compound	magnetic order (measured)
ZnFe2O4 (normal ferrite)	antiferromagnetic